Experimental results

formula	static permittivity (experimental)
Nb2O5 (film, at 1 kHz, reactively sputtered)	39
Ba2NaNb5O15 (clamped, along c, 296 K)	32
NaNbO3 (along a, 298 K)	76
LiH3(SeO3)2 (tensor component 33, along x3 axis, 298 K)	46
BaTiO3 (tetragonal, along c, 298 K)	110
KTa0.66Nb0.34O3 (at 10 kHz, 272 K)	6000
PbZr0.55Ti0.45O3 (film, 1 kHz-1 MHz, low field)	1300
CaO (Fm-3m, NaCl type)	11.8
In0.53Ga0.47As	14
NaCN	7.55
BeCO3 (at 200 kHz, 291 K)	9.7
Cu3Nb2O8 (ceramic, at microwave frequency)	11.2